Fe (0.01% C) | measured | saturation magnetisation 2.15 T
EuS (0 K) | measured | saturation magnetisation 1.49 T
Y3Fe5O12 (Ia-3d, garnet, 298 K) | measured | saturation magnetisation 0.163 T
Fe2O3 (powder, γ, acicular recording particles, rounded value) | measured | saturation magnetisation 0.5 T
Fe62Ni16Si8B14 (amorphous) | measured | saturation magnetisation 1.3 T
YFeO3 (orthorhombically distorted perovskite) | measured | saturation magnetisation 0.0105 T
BaFe12O19 (298 K) | measured | saturation magnetisation 0.48 T
CoFe2O4 (Fd-3m, film, spinel, 4piMs, PLD film on MgO (100) grown at 800 C) | measured | saturation magnetisation 0.537 T
Fe0.25Ni0.30Pt0.45 (P4/mmm, film, L1_0, 298 K) | measured | saturation magnetisation 0.999 T
Fe82Cr2B16 (amorphous, spontaneous polarisation, metallic glass, 298 K) | measured | saturation magnetisation 1.4 T
Tm (extrapolated to 0 K, 0 K) | measured | saturation magnetisation 2.766 T
Y0.4Sm0.7Lu1.3Ca0.6Fe4.4Ge0.6O12 (Ia-3d, film, garnet) | measured | saturation magnetisation 0.084 T
Co (P63/mmc, hcp, 0 K) | measured | saturation magnetisation 1.803 T
Fe86.6Ga13.4 (water-quenched, 298 K) | measured | saturation magnetisation 1.78 T
LaCo5 | measured | saturation magnetisation 0.909 T
Ba4Co2Fe36O60 (U-type hexaferrite) | measured | saturation magnetisation 0.362 T